Reported measurements

Fe3O4 (magnetite, isotropic mean value for mineral) was studied experimentally, and its Young's modulus equals 230.8 GPa.
As measured, Cu0.7Zn0.3 (polycrystal, 70-30 brass) is found to have a Young's modulus of 100 GPa.
Ti2AlC0.5N0.5 (211 MAX phase) was studied experimentally, and its Young's modulus equals 290 GPa.
As measured, BN (ceramic, hot-pressed, perpendicular orientation, 296 K) is found to have a Young's modulus of 33.9 GPa.
As measured, SiC (ceramic, sintered SSiC) is found to have a Young's modulus of 410 GPa.
AlN (ceramic) was studied experimentally, and its Young's modulus equals 280 GPa.
As measured, H2O (ice, length parallel to freezing surface, in the basal plane, 247 K) is found to have a Young's modulus of 9.71 GPa.
As measured, Fe (industrial pure iron) is found to have a Young's modulus of 205 GPa.
SiO2 (quartz, whisker, along whisker axis) was studied experimentally, and its Young's modulus equals 76 GPa.
Al (polycrystal, cast) was studied experimentally, and its Young's modulus equals 70 GPa.
As measured, TiB2 (ceramic, hot-pressed, 97.5% dense) is found to have a Young's modulus of 497 GPa.
As measured, Ba8Ag5Si41 (clathrate, 298 K) is found to have a Young's modulus of 122 GPa.